Laboratory data

- Sr0.1Ca0.9TiO3 (ceramic, at microwave frequency): static permittivity (measured) 170
- Bi1.5ZnNb1.5O7 (ceramic, at 2.9 GHz): static permittivity (measured) 150